formula & method & Pockels coefficient [pm/V] \\
\hline
ZnTe (r41, unclamped, 298 K) & experiment & 4.4 \\
SiO2 (at 630 nm, quartz, r11) & experiment & 0.29 \\